Cs₂MgSn₃Se₈ (Eg = 1.92 eV) is a semiconductor. How wide is the band gap in Cs₃Cu₂I₅? It's 3.8 eV.